Laboratory data

Experiment gives Al4(PO4)3(OH)3 (trolleite) a density of 3.09 g/cm³. Experiments find that Ca5(PO4)3Cl (P63/m, chlorapatite, 298 K) has a density of 3.178 g/cm³.